Measured properties

As measured, Ca (Fm-3m, fcc, for Ca-Ca, 298 K) is found to have a bond length of 3.947 Å.

As measured, KCr(SO4)2(H2O)12 (alum, water H2O(1), second H, for O-H) is found to have a bond length of 1.03 Å.

KBi(CrO4)(Cr2O7)(H2O) (average in CrO4 group, for Cr-O) was studied experimentally, and its bond length equals 1.653 Å.

CrO2 (P42/mnm, rutile, 2 shorter bonds of CrO6 octahedron, for Cr-O) was studied experimentally, and its bond length equals 1.88 Å.

As measured, Li2PdO2 (Immm, Li2CuO2 type, for Pd-O) is found to have a bond length of 2.03 Å.

SbI3 (monoclinic, shortest of three inequivalent bonds, for Sb-I) was studied experimentally, and its bond length equals 2.754 Å.

As measured, Ni23.75Co23.75Fe23.75Cr23.75Pd5 (Fm-3m, fcc, average nearest atomic pair distance, first-shell fit) is found to have a bond length of 2.54 Å.

As measured, Eu1.91Ce0.09Cu0.99Ni0.01O4 (I4/mmm, ceramic, T' structure, for Cu-O) is found to have a bond length of 1.9521 Å.

As measured, CaF2 (for Ca-F) is found to have a bond length of 2.36 Å.

Zn(S3N2O2)2(AsF6)2(SO2)2 (P21/c, O(2) site, for Zn-O) was studied experimentally, and its bond length equals 2.03 Å.

K2PbCo(NO2)6 (for N-O) was studied experimentally, and its bond length equals 1.236 Å.

As measured, MnCl2(H2O)4 (water H2O(1), second H, for O-H) is found to have a bond length of 0.947 Å.